Experimental results

composition	diffusion coefficient (lab-measured) [cm²/s]
Cu (lattice diffusion, measured during electromigration; temperature corrected using known D(T), for Ag, 1179 K)	1.3e-09
La0.80Sr0.20MnO3 (oxygen tracer diffusion, for O, 1273 K)	1.33e-11